| composition | bond length [Å], experimental |
|---|---|
| EuC(NH)3 (P63/m, powder, sample contains unidentified side phase, for C-N) | 1.328 |
| AlOOH (Pnma, diaspore, for O-H) | 0.989 |
| CeN (Fm-3m, rocksalt, for Ce-N) | 2.511 |
| LiBr (for Li-Br) | 2.746 |
| La0.9Sr0.1FeO3 (Fe-O1 bond, for Fe-O) | 1.9858 |
| ThO2 (Fm-3m, fluorite, for Th-O) | 2.41 |
| LiInO2 (α-LiFeO2 type, shorter of two In-O distances, for In-O) | 2.15 |
| Ga2O3 (C2/m, four-coordinate Ga to three-coordinate O, for Ga-O) | 1.833 |
| CeOF (CaF2 type, for Ce-(O,F)) | 2.474 |
| I2O5 (I1-O2, terminal, for I-O) | 1.77 |
| DyMn2O5 (Pbam, Mn4+ site, octahedron, four bonds, for Mn-O) | 1.94 |
| Gd9.33(SiO4)6O2 (P63/m, apatite, mean over nine-coordinated 4f site, for Gd-O) | 2.53 |